Laboratory data

Mo (Im-3m, bcc) | measured | work function 4.6 eV
Bi (rhombohedral) | measured | work function 4.2 eV
Pt (polycrystal, Richardson plot value, fitted with A) | measured | work function 5.3 eV
Yb (Fm-3m, fcc) | measured | work function 2.5 eV
Sn (average of widely scattered measurements) | measured | work function 4.1 eV
ZrN | measured | work function 3.9 eV
W ((511) face, recrystallized drawn wire, 298 K) | measured | work function 4.3 eV
Al2O3 (effective thermionic work function at T, 1400 K) | measured | work function 4.4 eV
Gd2O3 (effective work function at T, 1850 K) | measured | work function 3.1 eV
Re ((11-22) face, clean surface) | measured | work function 5 eV
V (bulk) | measured | work function 4.3 eV
Mn | measured | work function 4.2 eV
Ta | measured | work function 4.1 eV
Fe (Im-3m, (110) face, bcc) | measured | work function 5 eV
BaS (cubic, 800 K) | measured | work function 2.9 eV